| formula | isomer shift [mm/s], measured |
|---|---|
| Ti0.931Fe0.069 (β, relative to α-Fe; 8 wt% Fe, homogenized, for Fe, 298 K) | -0.19 |
| Sb2O4 (α, Sb(III) site, relative to 121Sb in BaSnO3, for Sb, 80 K) | -14 |
| Sm0.77Y0.23S (powder, relative to 149Eu in EuF3 source; collapsed metallic phase, for Sm, 298 K) | -0.37 |
| Sb2O5 (powder, relative to SnO2 source, for Sb, 78 K) | 1.1 |
| Sr0.95Ca0.05Fe0.5Co0.5O2.67 (cubic perovskite, against alpha-Fe, doublet C of three-doublet fit, for Fe, 298 K) | 0.12 |
| FeTe1.97 (powder, doublet II, relative to Co57 in Pd source, for Fe, 298 K) | 0.31 |
| K2TeI6 (against 125I/Cu, for Te, 80 K) | 1.6 |
| Y3Al0.4Cr0.4Fe4.2O12 (Ia-3d, powder, garnet, against α-Fe at room temperature; octahedral (a) site, for Fe, 298 K) | 0.38 |